Measured properties

Researchers measured AuAgTe4 (P2/c, sylvanite, calculated from cell) and found that its density is 8.2 g/cm³.

Researchers measured Ta2O5 (β) and found that its density is 8.3 g/cm³.

Researchers measured LaB6 (grown in Al flux) and found that its density is 4.7 g/cm³.

When CdO (monteponite) is measured, the density is 8.2 g/cm³.